## CuAlS2 (I-42d, chalcopyrite, 300 K)
Experimental results
spin-orbit splitting of the valence band: 0 eV

## InSb (F-43m, zincblende)
Experimental results
spin-orbit splitting of the valence band: 0.85 eV

## InSb (100 K)
Experimental results
spin-orbit splitting of the valence band: 0.85 eV

## ZnGeAs2 (I-42d, chalcopyrite, 300 K)
Experimental results
spin-orbit splitting of the valence band: 0.31 eV

## ZnTe (300 K)
Experimental results
spin-orbit splitting of the valence band: 0.93 eV

## InSb (F-43m, zincblende, low temperature)
Experimental results
spin-orbit splitting of the valence band: 0.81 eV

## CdS (cubic)
Experimental results
spin-orbit splitting of the valence band: 0.07 eV

## NaCl
Experimental results
spin-orbit splitting of the valence band: 0.13 eV

## GaP0.2As0.8 (300 K)
Experimental results
spin-orbit splitting of the valence band: 0.33 eV

## CuGaS2
Experimental results
spin-orbit splitting of the valence band: 0 eV

## CuGaS2 (I-42d, chalcopyrite, from interband transitions, quasi-cubic model)
Experimental results
spin-orbit splitting of the valence band: 0 eV

## Ne (film, solid, from exciton series, 8 K)
Experimental results
spin-orbit splitting of the valence band: 0.09 eV